According to lab measurements, Fe (whisker, along its axis) has a Young's modulus of 200 GPa.

In the laboratory, PbS (300 K) shows a Young's modulus of 70.2 GPa.